## Fe2SiO4 (Pnma, fayalite, Hashin-Shtrikman average of single-crystal moduli, 440 K)
Experimental results
shear modulus: 49.2 GPa

## TeO2 (paratellurite, isotropic average, 298 K)
Experimental results
shear modulus: 19 GPa

## SiO2 (amorphous, fused quartz)
Experimental results
shear modulus: 30.9 GPa

## MgAl2O4 (spinel)
Experimental results
shear modulus: 108.5 GPa

## Ru (P63/mmc, hcp, annealed, 298 K)
Experimental results
shear modulus: 170 GPa

## Nb (polycrystal, compact niobium, 293 K)
Experimental results
shear modulus: 38.2 GPa

## Pt (298 K)
Experimental results
shear modulus: 67 GPa

## SnSe (Pnma, derived from sound speeds along b, along b, 300 K)
Experimental results
shear modulus: 9.6 GPa